Laboratory data

As measured, As2S2 (α, 292 K) is found to have a density of 3.506 g/cm³.

Pr (hexagonal ABAC, 298 K) was studied experimentally, and its density equals 6.78 g/cm³.

Ba1.6PBr0.2 (I-43d, anti-Th3P4 type) was studied experimentally, and its density equals 4.68 g/cm³.

As (gray form) was studied experimentally, and its density equals 5.73 g/cm³.